Reported measurements

Al2O3 (R-3c, polycrystal, corundum, 1273 K) was studied experimentally, and its Young's modulus equals 373 GPa. Li3.75Si (film, electrochemically lithiated, approximate) was studied experimentally, and its Young's modulus equals 12 GPa. As measured, NaCl is found to have a Young's modulus of 40 GPa. GaAs (F-43m) was studied experimentally, and its Young's modulus equals 116 GPa. Au (film, evaporated) was studied experimentally, and its Young's modulus equals 80 GPa. As measured, Mg (hcp, along c) is found to have a Young's modulus of 51 GPa. As measured, Ni (commercially pure, annealed) is found to have a Young's modulus of 204 GPa. As measured, Al (approximate textbook value) is found to have a Young's modulus of 73 GPa. As measured, Ti0.70Cr0.30N (film, vacuum-arc coating, 1.5 kV pulsed bias) is found to have a Young's modulus of 286 GPa. As measured, Au (commercially pure, 298 K) is found to have a Young's modulus of 77 GPa. As measured, Zn (hcp, maximum over directions, along 70.2 deg from c) is found to have a Young's modulus of 126 GPa. As measured, YBa2Cu3O7 (in the basal plane) is found to have a Young's modulus of 182 GPa. Cu (polycrystal, annealed, commercial purity, 293 K) was studied experimentally, and its Young's modulus equals 113 GPa. As measured, SiC (ceramic, hot pressed, 0% porosity, 293 K) is found to have a Young's modulus of 420 GPa. As measured, B4C (298 K) is found to have a Young's modulus of 447 GPa. TiC (ceramic, typical technical grade) was studied experimentally, and its Young's modulus equals 422 GPa. La (298 K) was studied experimentally, and its Young's modulus equals 39 GPa. As measured, Si ((100) face, undoped, 50 nm indentation depth) is found to have a Young's modulus of 165 GPa. As measured, Pt (polycrystal, drawn wire) is found to have a Young's modulus of 167 GPa. Si (573 K) was studied experimentally, and its Young's modulus equals 160 GPa. As measured, Fe0.728Ga0.272 (along [111]) is found to have a Young's modulus of 334 GPa. Nb was studied experimentally, and its Young's modulus equals 105 GPa. As measured, TiB2 (298 K) is found to have a Young's modulus of 500 GPa. Nb (Im-3m, polycrystal, bcc, commercial purity, 1143 K) was studied experimentally, and its Young's modulus equals 94 GPa. As measured, W (bcc, 294 K) is found to have a Young's modulus of 414 GPa. As measured, Ti2SC (polycrystal) is found to have a Young's modulus of 293 GPa. TiAl (P4/mmm, polycrystal, L1_0 (gamma), single-phase, composition off-stoichiometric, as extruded, 298 K) was studied experimentally, and its Young's modulus equals 161 GPa. As measured, TiB2 (fiber) is found to have a Young's modulus of 510 GPa. La (P63/mmc, A3 (hexagonal)) was studied experimentally, and its Young's modulus equals 38 GPa. Ti2AlC0.5N0.5 was studied experimentally, and its Young's modulus equals 290 GPa. AlN (P63mc, ceramic, wurtzite) was studied experimentally, and its Young's modulus equals 310 GPa. As measured, MoS2 (monolayer, CVD-grown, from 2D modulus 171 N/m, in the basal plane) is found to have a Young's modulus of 264 GPa.